Reported measurements

- GaAs (F-43m, zincblende): exciton binding energy (measured) 3.8 meV
- ZnTe (free exciton): exciton binding energy (measured) 13 meV
- InAs (F-43m, zincblende): exciton binding energy (measured) 1.2 meV
- CuAlS2 (B exciton (Gamma5), E perpendicular c, 10 K): exciton binding energy (measured) 25 meV
- Ge (direct exciton at zone centre, approximate, 4 K): exciton binding energy (measured) 1.5 meV
- LiH (Wannier-Mott exciton, low temperature): exciton binding energy (measured) 40 meV
- ZnO (P63mc, wurtzite, C exciton, 6 K): exciton binding energy (measured) 48.9 meV
- Cs3Cu2I5 (Pnma): exciton binding energy (measured) 490 meV
- Cu2O (n = 1 state of yellow series; Rydberg for n > 1 is 97 meV): exciton binding energy (measured) 150 meV
- ZnO (low temperature, from 1s-2s exciton splitting): exciton binding energy (measured) 59 meV
- CuAlSe2 (B (Γ5) exciton, 10 K): exciton binding energy (measured) 22 meV
- GaN (P63mc, wurtzite): exciton binding energy (measured) 28 meV
- ZnSe (F-43m, zincblende): exciton binding energy (measured) 19 meV
- ZnO (from 1s, 2s, 3s exciton splittings, 4 K): exciton binding energy (measured) 60 meV
- MgO: exciton binding energy (measured) 89 meV
- GaSe (direct free exciton, approximate, low temperature): exciton binding energy (measured) 20 meV